[measured] La2CuO4 (strongly dependent on oxygen content): Néel temperature = 195 K
[measured] Sm (α, hexagonal sites): Néel temperature = 106 K
[measured] YbMnO3 (perovskite): Néel temperature = 43 K
[measured] Na2IrO3: Néel temperature = 13.3 K